{"formula": "CdTe (cubic)", "source": "measured", "melting point [°C]": 1090}
{"formula": "XeF6 (solid)", "source": "measured", "melting point [°C]": 49}
{"formula": "Ca5Al6O14", "source": "measured", "melting point [°C]": 1480}
{"formula": "WC", "source": "measured", "melting point [°C]": 2860}
{"formula": "PbBi2S4 (incongruent)", "source": "measured", "melting point [°C]": 725}
{"formula": "FeB (Pnma, B27, congruent)", "source": "measured", "melting point [°C]": 1590}
{"formula": "ReOF4", "source": "measured", "melting point [°C]": 108}
{"formula": "LiH (extrapolated to 100% LiH)", "source": "measured", "melting point [°C]": 692}